Laboratory data

According to lab measurements, MgO (cubic, 300 K) has a thermal conductivity of 59 W/(m K).
According to lab measurements, Ta (superconducting state; typical value, depends on purity and specimen size, 1 K) has a thermal conductivity of 10 W/(m K).